{"formula": "Na8SO4(AlSiO4)6 (at 589 nm, nosean, approximate value)", "source": "measured", "refractive index": 1.495}
{"formula": "Ca2SiO4 (Pnnm, at 589 nm, β, greatest principal value)", "source": "measured", "refractive index": 1.746}
{"formula": "KB5O8(H2O)4 (at 765 nm, greatest principal value)", "source": "measured", "refractive index": 1.4813}
{"formula": "Ge2Sb2Te5 (film, at 650 nm, hexagonal)", "source": "measured", "refractive index": 3.9}
{"formula": "Cu (at 633 nm)", "source": "measured", "refractive index": 0.15}
{"formula": "CaAl2(PO4)2(OH)2(H2O) (at 589 nm, gatumbaite, least principal value)", "source": "measured", "refractive index": 1.61}
{"formula": "C (Fd-3m, at 546 nm, diamond)", "source": "measured", "refractive index": 2.41}
{"formula": "NaAlSi2O6 (C2/c, at 589 nm, jadeite, natural, Na 0.83 per formula, greatest principal value)", "source": "measured", "refractive index": 1.673}